Band-gap energy
- Ba₄SiSb₂Se₁₁: 1.43 eV
- NiMnSb: 0 eV